Values from experiment

By experiment, one obtains for Si (for Si, 1128 to 1448 K) an activation energy of diffusion of 448.4 kJ/mol.
By experiment, one obtains for Fe (Fm-3m, fcc, for Ni) an activation energy of diffusion of 276 kJ/mol.
Measurements on RbBr (above 600 K, for Kr) yield an activation energy of diffusion of 28.9 kJ/mol.
Measurements on Tl (polycrystal, β, for Tl, 513 to 573 K) yield an activation energy of diffusion of 80.18 kJ/mol.
By experiment, one obtains for Ni (Fm-3m, fcc, for Nd, 1173 to 1273 K) an activation energy of diffusion of 250 kJ/mol.
Measurements on Fe (α, for Zn, 1072 to 1169 K) yield an activation energy of diffusion of 263 kJ/mol.
By experiment, one obtains for In (for Ag, in the basal plane, 298 to 413 K) an activation energy of diffusion of 53.6 kJ/mol.
By experiment, one obtains for Nb2O5 (for O, 1143 to 1273 K) an activation energy of diffusion of 179.2 kJ/mol.
Measurements on Hf (P63/mmc, α (hcp), for O) yield an activation energy of diffusion of 212.6 kJ/mol.
Measurements on Ti (α, for C) yield an activation energy of diffusion of 182 kJ/mol.
By experiment, one obtains for NdFe11Ti (powder, for N) an activation energy of diffusion of 158 kJ/mol.
Measurements on Ni3Sn2 (B8 type, high-temperature, intrinsic diffusivity, for Ni) yield an activation energy of diffusion of 212 kJ/mol.
Measurements on Co0.433Ni0.567 (polycrystal, contains 0.1-0.2 Mg, for Co) yield an activation energy of diffusion of 262.1 kJ/mol.
Measurements on Ni0.889Cr0.111 (for Ni, 1313 to 1548 K) yield an activation energy of diffusion of 293.9 kJ/mol.
Measurements on Cr (for Fe, 1518 to 1686 K) yield an activation energy of diffusion of 332 kJ/mol.
Measurements on Cu (polycrystal, for As, 1086 to 1348 K) yield an activation energy of diffusion of 176.4 kJ/mol.